composition, source, magnetic order
"MnSb2O6 (stable phase, incommensurate chiral structure)", experimental, antiferromagnetic
Ni(OH)2, experimental, antiferromagnetic
"Co2FeSi (Fm-3m, L2_1 Heusler)", experimental, ferromagnetic
"FeBr2 (P-3m1, A-type)", experimental, antiferromagnetic
"NpCr2Ge2 (I4/mmm, ThCr2Si2 type)", experimental, antiferromagnetic
"MnZn3 (ordered hexagonal, metastable, annealed at 370 K after quenching)", experimental, ferromagnetic
"Pd2MnIn (Fm-3m, cubic)", experimental, antiferromagnetic
MnCr2O4 (spinel), experimental, ferrimagnetic
"Cu0.5Co0.5Fe1.99Sm0.01O4 (powder, spinel)", experimental, ferrimagnetic
"CrTe2 (film, ultrathin film, at room temperature)", experimental, ferromagnetic
Eu3O4 (orthorhombic), experimental, antiferromagnetic
Ni (close-packed cubic), experimental, ferromagnetic
"Cr (bcc, spin density wave)", experimental, antiferromagnetic
"GdFe2Ge2 (I4/mmm, ThCr2Si2 type)", experimental, antiferromagnetic
Ni2MnGa0.725Fe0.275 (martensite), experimental, ferromagnetic
TbCoO3 (orthorhombic), experimental, antiferromagnetic